[lab-measured] ZnSO4 (Pnma, orthorhombic, 298 K): standard entropy = 110.5 J/(mol K)
[lab-measured] PuF6 (298 K): standard entropy = 221.8 J/(mol K)
[lab-measured] Mg2SiO4 (wadsleyite, 298 K): standard entropy = 87.3 J/(mol K)
[lab-measured] Sn(OH)4: standard entropy = 121 J/(mol K)
[lab-measured] Tl5Te2Br (298 K): standard entropy = 483.4 J/(mol K)
[lab-measured] Ca3N2 (298.15 K): standard entropy = 104.6 J/(mol K)
[lab-measured] Ba(IO3)2(H2O) (298 K): standard entropy = 297 J/(mol K)
[lab-measured] HgSO4 (298 K): standard entropy = 136.4 J/(mol K)
[lab-measured] Al2SiO5 (sillimanite, 298 K): standard entropy = 95.93 J/(mol K)
[lab-measured] ICl: standard entropy = 102.51 J/(mol K)
[lab-measured] Mo (bcc, 298.15 K): standard entropy = 28.66 J/(mol K)
[lab-measured] CeO2 (cerianite, 298.15 K): standard entropy = 62.3 J/(mol K)
[lab-measured] Mg(OH)2 (298 K): standard entropy = 63.14 J/(mol K)
[lab-measured] Sb2O3 (298 K): standard entropy = 123.1 J/(mol K)
[lab-measured] H3BO3 (298 K): standard entropy = 89.58 J/(mol K)
[lab-measured] PbO (β, yellow, orthorhombic, 298.15 K): standard entropy = 68.7 J/(mol K)
[lab-measured] Ni (α, 298 K): standard entropy = 29.9 J/(mol K)
[lab-measured] Rb2S (298 K): standard entropy = 134 J/(mol K)
[lab-measured] GdB6 (298 K): standard entropy = 126.37 J/(mol K)
[lab-measured] MgAl2O4 (cubic, 298 K): standard entropy = 88.7 J/(mol K)
[lab-measured] ZnO (298 K): standard entropy = 43.9 J/(mol K)
[lab-measured] Ag3AsO4 (cubic, 298 K): standard entropy = 276 J/(mol K)
[lab-measured] CaSO3 (298 K): standard entropy = 101.3 J/(mol K)
[lab-measured] AgCl (Fm-3m, cerargyrite, 298 K): standard entropy = 96.2 J/(mol K)